Fe2O3 (α, 298 K) | lab-measured | standard entropy 21.5 cal/(mol K)